As measured, HoI3 is found to have a melting point of 994 °C.